Experiment gives NaNO3 a density of 2.257 g/cm³.